formula & method & monoclinic angle β [°] \\
\hline
Ti3O5 (monoclinic) & experiment & 92.1 \\
MnSeO4(H2O) (powder, kieserite type) & experiment & 116.4 \\
Sm2WO6 & experiment & 110.65 \\
(NH4)3Dy(SO3)3(H2O) (powder, β, superstructure cell, b quadrupled) & experiment & 117.38 \\